Laboratory data

GaAs (1e+19 carriers per cm³, doping density 1e19 cm-3) was studied experimentally, and its hole mobility equals 80 cm²/(V s).
As measured, C (Fd-3m, film, diamond, B-doped CVD, maximum reported, Hall) is found to have a hole mobility of 1590 cm²/(V s).
As measured, Fe7S8 (pyrrhotite, natural crystal, Hall, 77 K) is found to have a hole mobility of 0.7 cm²/(V s).
PbTe (Fm-3m, rock salt) was studied experimentally, and its hole mobility equals 1000 cm²/(V s).
As measured, ZnO (film, 6e+17 carriers per cm³, Sb-doped p-type, MBE on Si(100), Hall, 298 K) is found to have a hole mobility of 25.9 cm²/(V s).
ZnSb (3.2e+17 carriers per cm³) was studied experimentally, and its hole mobility equals 384 cm²/(V s).
ZnO (1e+13 carriers per cm³, p-type surface layer, treated at 900 to 1000 °C, grown layers removed) was studied experimentally, and its hole mobility equals 11 cm²/(V s).
As measured, GaN (P63mc, wurtzite, low doping, 298 K) is found to have a hole mobility of 30 cm²/(V s).
As measured, Si (Fd-3m, diamond, highest value obtained, drift, 300 K) is found to have a hole mobility of 505 cm²/(V s).
As measured, ZnSe (6.4e+12 carriers per cm³, p-type, Li-doped, Hall, 298 K) is found to have a hole mobility of 78 cm²/(V s).
LaSe2 (film, 8.6e+17 carriers per cm³, p-type, selenized at 1000 C, on sapphire, Hall) was studied experimentally, and its hole mobility equals 15.1 cm²/(V s).
CdTe (film, p-type, heavily As-doped, epitaxial, Hall, 290 K) was studied experimentally, and its hole mobility equals 74 cm²/(V s).
InSb (77 K) was studied experimentally, and its hole mobility equals 10000 cm²/(V s).
GaAs (zincblende, drift, 300 K) was studied experimentally, and its hole mobility equals 320 cm²/(V s).
As measured, GaAs (F-43m, zincblende, 298 K) is found to have a hole mobility of 360 cm²/(V s).
As measured, GeSb4Te7 (P-3m1, strongly degenerate p-type, Hall, 298 K) is found to have a hole mobility of 39 cm²/(V s).
As measured, FeSi2 (film, 7.8e+18 carriers per cm³, β, p-type, polycrystalline film, Hall, 298 K) is found to have a hole mobility of 2.3 cm²/(V s).
GaN (film, 2e+16 carriers per cm³, p-type, Mg-doped CVD film on c-sapphire, AlN buffer, approximate, 300 K) was studied experimentally, and its hole mobility equals 8 cm²/(V s).
CdTe (approximate, high-resistivity detector material) was studied experimentally, and its hole mobility equals 80 cm²/(V s).
As measured, InP (F-43m, zincblende) is found to have a hole mobility of 180 cm²/(V s).
InP (F-43m, zincblende) was studied experimentally, and its hole mobility equals 100 cm²/(V s).
As measured, InSb (purest material, drift, 300 K) is found to have a hole mobility of 1250 cm²/(V s).
As measured, AlN (P63mc, wurtzite, intrinsic, 300 K) is found to have a hole mobility of 14 cm²/(V s).
Ge (Fd-3m, diamond, 298 K) was studied experimentally, and its hole mobility equals 1820 cm²/(V s).